| Material | $E_g$ (eV) |
|---|---|
| LaPd2B2C | 0 |
| Nb2PdSe5 | 0 |